Values from experiment

## CuI (α, cubic, high-temperature phase, above 407 C)
Lab-measured results
unit cell: a = 6.15 Å

## Ti2Be17 (R-3m, Th2Zn17 type)
Lab-measured results
unit cell: a = 7.35 Å